Laboratory data

Al0.1CoCrFeNi (polycrystal, fcc, cold-rolled 50%, textured, along sheet normal direction) | lab-measured | Poisson's ratio 0.34
Al23O27N5 (ceramic, spinel-type ALON) | lab-measured | Poisson's ratio 0.26
TlCdF3 (Pm-3m, perovskite (cubic), Hill average from single-crystal constants, 298 K) | lab-measured | Poisson's ratio 0.33
MgCaSrYbZn0.5Cu0.5 (amorphous) | lab-measured | Poisson's ratio 0.28